| formula | thermal conductivity [W/(m K)], measured |
|---|---|
| U (173 K) | 24.3 |
| Au0.504Ag0.496 (approximate, composition converted from wt%, 273 K) | 61 |
| Cu11.25Cd0.75Sb4S13 (lattice part) | 0.33 |
| Sb (273 K) | 22.5 |
| Al6Si2O13 (ceramic, mullite, dense) | 5.1 |
| BeO (ceramic, sintered, 0% porosity, 2000 K) | 15 |
| AlN (298 K) | 210 |
| TlAg9Te5 (polycrystal, hot-pressed, 98% dense, nearly temperature-independent) | 0.23 |
| C (Fd-3m, diamond, best type IIa natural diamond, 1200 K) | 450 |
| AlN (ceramic, commercial sintered ceramic) | 160 |
| NaAlSi3O8 (albite, natural mineral, Ab99An1, 298 K) | 2.31 |
| B4C (1273 K) | 17 |